Reported measurements

Experiments find that KH2PO4 (tetragonal, along a) has a thermal conductivity of 1.4 W/(m K). Experiment gives Ta (573 K) a thermal conductivity of 59 W/(m K). Experiment gives Ni0.889Cr0.111 (nominal binary alloy, composition converted from weight %, 473 K) a thermal conductivity of 20.8 W/(m K). Experiments find that C (Fd-3m, diamond) has a thermal conductivity of 2040 W/(m K). Experiment gives Au (commercially pure metal, 293 K) a thermal conductivity of 316 W/(m K). Experiments find that Au (100 K) has a thermal conductivity of 360 W/(m K). Experiment gives Ge (Fd-3m, diamond) a thermal conductivity of 58.6 W/(m K). Experiment gives CuO (ceramic, bulk density 6.76 g/cm3, 311 K) a thermal conductivity of 17.7 W/(m K). Experiments find that Fe (total, at twice the Debye temperature) has a thermal conductivity of 45 W/(m K). Experiments find that Fe (298 K) has a thermal conductivity of 73.6 W/(m K). Experiments find that MgAl2O4 (spinel, before irradiation, 293 K) has a thermal conductivity of 10.5 W/(m K). Experiments find that Mo (700 K) has a thermal conductivity of 122.1 W/(m K). Experiment gives C (amorphous, sp3 amorphous carbon, approximate value; bulk, synthesised at high pressure) a thermal conductivity of 30 W/(m K). Experiment gives Al2O3 (ceramic, density 3.8 g/cm3, 1573 K) a thermal conductivity of 6 W/(m K). Experiments find that PrB6 (293 K) has a thermal conductivity of 41 W/(m K). Experiment gives W a thermal conductivity of 159.8 W/(m K). Experiment gives TiB2 (773 K) a thermal conductivity of 81 W/(m K). Experiments find that C (graphite, pyrolytic, along c, 400 K) has a thermal conductivity of 4.09 W/(m K). Experiments find that Os has a thermal conductivity of 87.5 W/(m K). Experiments find that SrB6 (Pm-3m, CaB6 type) has a thermal conductivity of 20.1 W/(m K). Experiments find that Zr2Al3C4 (ceramic) has a thermal conductivity of 15.5 W/(m K). Experiment gives C (film, diamond, boron-doped microcrystalline CVD film, about 1 um thick, grown with 0.5% methane) a thermal conductivity of 300 W/(m K). Experiment gives Nb2SnC (211 MAX phase, 1300 K) a thermal conductivity of 30 W/(m K). Experiment gives SnSe0.9Te0.1 (polycrystal, p-type, perpendicular to pressing direction, 800 K) a thermal conductivity of 0.44 W/(m K).